Values from experiment

## Al2O3 (α, along c)
Measured results
static permittivity: 11.54

## CaCO3 (aragonite, at about 100 MHz, along b)
Measured results
static permittivity: 7.68

## Bi2(Zn0.3333Nb0.6667)2O7 (film, orthorhombic, sol-gel film fired at 750 °C)
Measured results
static permittivity: 80

## TlBr (at 1 MHz, 298 K)
Measured results
static permittivity: 30.3

## K3Li2Nb5O15 (film, epitaxial sputtered film)
Measured results
static permittivity: 140

## TiO2 (rutile, at 100 MHz, in the basal plane, 298 K)
Measured results
static permittivity: 86

## PbSO4 (at 1 MHz, 290 to 295 K)
Measured results
static permittivity: 14.3

## Mg1.8Ni0.2Al4Si5O18 (ceramic, at microwave frequency)
Measured results
static permittivity: 6.1

## HfO2 (film, rf-sputtered gate insulator, 300 C process)
Measured results
static permittivity: 20.1

## CaF2 (Fm-3m, fluorite)
Measured results
static permittivity: 6.8

## Al2O3 (film, 25 nm thick film, 298 K)
Measured results
static permittivity: 8.2

## Al2O3 (R-3c, sapphire, 1 kHz to 10 GHz, along c, 773 K)
Measured results
static permittivity: 12.5

## Al2O3 (sapphire, room or low temperature, not distinguished, in the basal plane)
Measured results
static permittivity: 9.4

## Ca2LaNbO6 (ceramic, at 9.4 GHz)
Measured results
static permittivity: 20.6

## MnO2 (P42/mnm, pyrolusite, at 1 MHz)
Measured results
static permittivity: 12.8

## Ge (300 K)
Measured results
static permittivity: 15.4

## KGaGe3O8 (C2/m, ceramic, microwave, at ~13 GHz)
Measured results
static permittivity: 6.2

## AlN (P63mc, wurtzite, directional average, 300 K)
Measured results
static permittivity: 9.14

## Bi0.43Pb0.57Sc0.43Ti0.57O3 (rhombohedral perovskite, poled, approximate, along [001], 298 K)
Measured results
static permittivity: 3000

## (NH4)2SO4 (at 100 kHz, along c, 123 K)
Measured results
static permittivity: 6.3

## Ba3.9Sm9.4Ti18O54 (ceramic, microwave frequency, sintered without hot pressing)
Measured results
static permittivity: 72

## NH4H2AsO4 (clamped (constant strain), along c)
Measured results
static permittivity: 13

## La1.667MgTaO6 (ceramic, at microwave frequencies)
Measured results
static permittivity: 22.5

## BaSO4 (barite, principal axis 1)
Measured results
static permittivity: 7.65

## MgO (cubic, approximate)
Measured results
static permittivity: 9.8

## BaTiO3 (ceramic, approximate, 298 K)
Measured results
static permittivity: 2000

## Pb(Zn0.3333Nb0.6667)0.92Ti0.08O3 ([001]C-poled, clamped (constant strain), along a)
Measured results
static permittivity: 2720

## SiO2 (amorphous, fused silica, zero-frequency)
Measured results
static permittivity: 3.8

## Pb0.988(Ti0.48Zr0.52)0.976Nb0.024O3 (ceramic, poled, perpendicular to poling axis, constant stress (free))
Measured results
static permittivity: 1730

## (Sr0.1Ca0.9)3Ti2O7 (ceramic, at 2.5 GHz)
Measured results
static permittivity: 56

## HfO2 (film, approximate, gate dielectric)
Measured results
static permittivity: 17

## HIO3 (α, along c)
Measured results
static permittivity: 8.1